Measurements on VO (Fm-3m, NaCl type, for V-O) yield a bond length of 2.04 Å.
By experiment, one obtains for FePS3 (one of three inequivalent bond pairs in MS6 octahedron, for Fe-S) a bond length of 2.547 Å.
By experiment, one obtains for (H3O)2SO4 (C2/c, S(2)-O(5), for S-O, 83 K) a bond length of 1.457 Å.
By experiment, one obtains for Co(NH3)5Cl3 (shortest of four distinct Co-N distances, two bonds, for Co-N) a bond length of 1.962 Å.
By experiment, one obtains for TiN (Fm-3m, rock-salt, for Ti-N) a bond length of 2.11 Å.
By experiment, one obtains for AlMgBO4 (Pnma, olivine type, T-O(3) bond of tetrahedron, for B-O) a bond length of 1.4821 Å.
By experiment, one obtains for CsXeF7 (shortest Xe-F, in octahedral part of capped octahedral anion, for Xe-F) a bond length of 1.93 Å.
Measurements on BaIrO3 (C2/c, powder, 6H, mean of Ir2O6 face-sharing octahedron, for Ir-O) yield a bond length of 2.16 Å.
Measurements on Ti2O3 (R-3c, corundum type, across shared octahedral face, for Ti-Ti, 868 K) yield a bond length of 2.722 Å.
Measurements on Sr12Al14O32H2 (mayenite, cage hydride ion to nearest cation, for Sr-H) yield a bond length of 2.57 Å.
Measurements on CaAl2(Al2Si2)O10(OH)2 (Cc, margarite-2M1, mean over tetrahedral sites T(11) and T(22), about Si0.14Al0.86, for Al-O) yield a bond length of 1.748 Å.
Measurements on V3B2 (B2 units, for B-B) yield a bond length of 1.79 Å.
Measurements on NiP2 (C2/c, PdP2 type, one of two bonds, for P-P, 298 K) yield a bond length of 2.221 Å.
By experiment, one obtains for SiC (for Si-C) a bond length of 1.888 Å.
By experiment, one obtains for RhAs3 (Im-3, skutterudite, for Rh-As, 298 K) a bond length of 2.43 Å.
By experiment, one obtains for TaN (Fm-3m, B1, for Ta-N) a bond length of 2.17 Å.
Measurements on La2NiO4 (K2NiF4 type, four short bonds of elongated octahedron, for Ni-O, in the basal plane) yield a bond length of 1.93 Å.
By experiment, one obtains for Nb3I8 (β, within Nb3 triangle, for Nb-Nb) a bond length of 3 Å.
Measurements on PrBa2Cu3O7 (average Pr-O length, approximate, for Pr-O) yield a bond length of 2.45 Å.
By experiment, one obtains for Eu (Im-3m, bcc, W type, for Eu-Eu) a bond length of 3.97 Å.
By experiment, one obtains for Fe2SiO4 (Pnma, olivine, first Fe site, two of six bonds, for Fe-O) a bond length of 2.226 Å.
By experiment, one obtains for CuS (covellite, Cu(2)-S(2) bond, for Cu-S, 298 K) a bond length of 2.3 Å.
By experiment, one obtains for Ti4O7 (intermediate triclinic, average over Ti(1) octahedron, for Ti-O, 140 K) a bond length of 2.011 Å.
Measurements on KH2PO4 (ordered ferroelectric phase, for O-H, 77 K) yield a bond length of 1.05 Å.